| Compound | E_g (eV) |
|---|---|
| LaPt3P | 0 |
| CoP3 | 0.43 |